{"formula": "SiC (F-43m, 3C, indirect)", "source": "experimental", "band gap [eV]": 2.4}
{"formula": "GaP (F-43m, zincblende, indirect, 0 K)", "source": "experimental", "band gap [eV]": 2.32}
{"formula": "TeI (β, thermal gap from conductivity, electrical conductivity vs temperature)", "source": "experimental", "band gap [eV]": 0.78}
{"formula": "GaP (lightly doped, 300 K)", "source": "experimental", "band gap [eV]": 2.3}
{"formula": "GaAs (low temperature)", "source": "experimental", "band gap [eV]": 1.52}
{"formula": "Ga0.485In0.515P (film, PL peak energy, very low ordering, grown on (111)Ga GaAs, composition from Raman, photoluminescence peak, 298 K)", "source": "experimental", "band gap [eV]": 1.83}
{"formula": "SrTiO3", "source": "experimental", "band gap [eV]": 3.22}
{"formula": "AlP (indirect, 0 K)", "source": "experimental", "band gap [eV]": 2.5}
{"formula": "CdS (direct, approximate)", "source": "experimental", "band gap [eV]": 2.5}
{"formula": "Si (Fd-3m, diamond)", "source": "experimental", "band gap [eV]": 1.17}
{"formula": "CuInSe2 (film, direct, absorption, 100 K)", "source": "experimental", "band gap [eV]": 0.99}
{"formula": "SnO2 (cassiterite, natural crystal, not very pure)", "source": "experimental", "band gap [eV]": 3.54}